Values from experiment

Experiments find that ZnTe (component 11, clamped and unclamped equal, 298 K) has a static permittivity of 10.1.